## Y3Fe27.4V1.6H2.2 (C2/m, powder)
Measured results
Curie temperature: 445 K

## NdFe4P12 (Im-3, filled skutterudite)
Measured results
Curie temperature: 1.9 K

## Fe80B20 (amorphous, metallic glass ribbon)
Measured results
Curie temperature: 685 K

## Er0.5Ho0.5 (transition from helix to conical structure)
Measured results
Curie temperature: 33 K